| composition | Schottky barrier for holes [eV], measured |
|---|---|
| Si (p-type, amorphous alloy contact, as-sputtered, with Ni36W64) | 0.45 |